## Fe0.96Ir0.04
Measured results
saturation moment per atom: 2.25 μB

## Ni (absolute saturation, 0 K)
Measured results
saturation moment per atom: 0.605 μB

## Fe0.606Mn0.139Al0.255 (Fm-3m, DO3, ordered alloy)
Measured results
saturation moment per atom: 0.28 μB

## Li0.5Fe2.5O4 (spinel)
Measured results
saturation moment per atom: 0.353 μB

## Ti0.95V0.05O2 (film, laser-ablated oxygen-deficient film, abnormally high, impurities possible)
Measured results
saturation moment per atom: 0.0705 μB

## Tb (P63/mmc, hcp, saturation moment along easy axis, along b)
Measured results
saturation moment per atom: 9.34 μB

## (Fe0.25Ni0.75)4N (Pm-3m, powder, γ' perovskite-type, 80 K)
Measured results
saturation moment per atom: 0.678 μB

## (LiFe5O8)0.65(CdFe2O4)0.35 (spinel, 0 K)
Measured results
saturation moment per atom: 0.586 μB

## Mg0.5Zn0.5Fe2O4
Measured results
saturation moment per atom: 0.7 μB

## Ni2MnGa (Heusler)
Measured results
saturation moment per atom: 1.05 μB

## Ni0.909Pt0.091
Measured results
saturation moment per atom: 0.55 μB

## CoFe2O4 (spinel, 0 K)
Measured results
saturation moment per atom: 0.529 μB